Reported measurements

composition	density (lab-measured) [g/cm³]
K10Zn4Ge4S17 (cubic)	2.612
FeNH4(SO4)2 (295 K)	2.49
ReB2	12.7
PuBr3	6.83
SbPO4 (P21/m)	4.45
Ge (intrinsic)	5.32
Bi0.85Ho0.15FeO3 (ceramic, X-ray density, nominal composition, minor impurity phases present)	8.24
RbBr (Fm-3m, NaCl type)	3.35
Gd2O3 (288 to 298 K)	7.41
Lu0.7Y0.3AlO3 (Ce-doped)	7.1
NiCr2O4 (Fd-3m, spinel)	5.27
Mn2SiO4 (tephroite)	4.11
SiO2 (amorphous, film, TEOS deposited at 700 C)	2.2
Cu6Ag2Pb25Bi26S68 (neyite, experimental density)	7.02
WC (hexagonal)	15.67
Sn1.64Pb4.36Bi2Se9 (orthorhombic, calculated from X-ray cell)	7.641
NH4Fe(SO4)2 (298 K)	2.5
HFeO2 (goethite, specific gravity of mineral)	4.4
BP (F-43m, zincblende)	2.94
K2Fe4(AsO4)3(OH)5(H2O)6.3 (pharmacosiderite, cubic)	2.8
CaCO3 (calcite, approximate, natural mineral)	2.71
K4Ru(CN)6(H2O)3 (C2/c)	2.14
BeMg3Al8O16 (taaffeite, natural gem, specific gravity)	3.61
FeOOH (feroxyhyte (δ'))	4.2